Experimental results

Researchers measured Rh (atomization enthalpy at 0 K, 0 K) and found that its cohesive energy is 552 kJ/mol.

Researchers measured Sc (standard enthalpy of atomisation) and found that its cohesive energy is 377.8 kJ/mol.

When Rb (sublimation energy at 25 C, 298 K) is measured, the cohesive energy is 85.81 kJ/mol.

When BaO (standard enthalpy of atomisation, 298 K) is measured, the cohesive energy is 983 kJ/mol.

Researchers measured Pt (atomisation enthalpy at 298.15 K, 298 K) and found that its cohesive energy is 565.3 kJ/mol.

When Cs (sublimation enthalpy) is measured, the cohesive energy is 76.1 kJ/mol.

Researchers measured B (standard enthalpy of atomisation, 298 K) and found that its cohesive energy is 562.7 kJ/mol.

When Mn (standard enthalpy of atomization) is measured, the cohesive energy is 284 kJ/mol.

Researchers measured Na (standard enthalpy of atomisation) and found that its cohesive energy is 107.7 kJ/mol.

Researchers measured Na (heat of sublimation) and found that its cohesive energy is 107.3 kJ/mol.

When Ta (Im-3m, bcc, sublimation enthalpy, 298 K) is measured, the cohesive energy is 778.6 kJ/mol.

When U (enthalpy of atomisation at 298 K, 298 K) is measured, the cohesive energy is 488 kJ/mol.

When Bi (enthalpy of atomization at room temperature, 298 K) is measured, the cohesive energy is 207 kJ/mol.

When Fe is measured, the cohesive energy is 392.9 kJ/mol.

Researchers measured K (enthalpy of atomisation at 298 K, 298 K) and found that its cohesive energy is 88.9 kJ/mol.

Researchers measured SrTe and found that its cohesive energy is 660 kJ/mol.

Researchers measured Na (enthalpy of formation of gaseous atoms at 298 K, 298 K) and found that its cohesive energy is 109 kJ/mol.

Researchers measured S (standard enthalpy of atomization at 298 K, 298 K) and found that its cohesive energy is 277 kJ/mol.

Researchers measured Ni (extrapolated to the melting point) and found that its cohesive energy is 400 kJ/mol.

Researchers measured C (Fd-3m, diamond) and found that its cohesive energy is 712.3 kJ/mol.

Researchers measured Er (enthalpy of atomization at 298.15 K, 298.15 K) and found that its cohesive energy is 317.1 kJ/mol.

When Pt (standard enthalpy of atomization at 298 K, 298 K) is measured, the cohesive energy is 566 kJ/mol.

When V (enthalpy of formation of monatomic gas at 298 K, 298 K) is measured, the cohesive energy is 514.6 kJ/mol.

Researchers measured Li (atomisation enthalpy) and found that its cohesive energy is 161 kJ/mol.